SiO2 (amorphous, film, low-pressure CVD, density 2070 kg/m3, 298 K) | experimental | thermal conductivity 0.93 W/(m K)
ZrP2O7 (ceramic, about 96% dense, 298 K) | experimental | thermal conductivity 0.95 W/(m K)